Reported measurements

formula, source, Young's modulus [GPa]
"Gd2O3 (Ia-3, cubic, Mn2O3 type)", measured, 124
"Ti (P63/mmc, α, 293 K)", measured, 106.67
"Si (computed from single-crystal stiffnesses, along [100])", measured, 130.2
"C (Fd-3m, diamond, natural diamond, 296 K)", measured, 1080
Ir, measured, 521.71
"Al2O3 (film, film density 3136 kg/m3)", measured, 170.1
"In2O3 (film, crystallised by plasma bombardment at -800 V bias, on glass, 30 nm indentation depth, 298 K)", measured, 160.03
"Si3N4 (whisker, along fibre axis)", measured, 377.56
Al2O3 (approximate), measured, 380
"CaCO3 (calcite, parallel to cleavage plane, direction cosines 0, 0.897, 0.442, from elastic compliances)", measured, 140
CaB6 (293 K), measured, 451.11
"Cu (polycrystal, random orientation)", measured, 118.66
Ni, measured, 193.3
"Ir (Fm-3m, fcc)", measured, 524
"Pr (P63/mmc, α-La type, 298 K)", measured, 37.3
"Co0.995Ni0.005 (film, electrodeposited, 298 K)", measured, 196.13
"SiO2 (coesite, isotropic aggregate average from single-crystal elastic constants, 298 K)", measured, 157.06
Au (fcc), measured, 82.7
"BaTiO3 (1/s11E, constant field, perpendicular to poling axis, along a)", measured, 124
"MgAl2O4 (Fd-3m, ceramic, spinel, sintered, 773 K)", measured, 214
"Fe (α, bcc, along [111])", measured, 290
"Ag (polycrystal, drawn rod)", measured, 78.94
"BN (ceramic, hexagonal, hot-pressed, anisotropic, perpendicular direction, 296 K)", measured, 33.9
"Al2O3 (ceramic, 99.9% Al2O3, density 3.92 g/cm3)", measured, 386
"U0.8Pu0.2O2 (Fm-3m, CaF2 type)", measured, 180
Ti (hcp), measured, 120
Mo (wire), measured, 331
"W2N (film, fcc, N-deficient film, residual compressive stress 1.78 GPa)", measured, 388
"SiC (sample density 3.120 g/cm3, 298 K)", measured, 410.4
Sc (298 K), measured, 75.2
"Cu (polycrystal, commercial copper pipe, annealed or hard-drawn)", measured, 117
"Si3N4 (α, whisker, along its axis)", measured, 380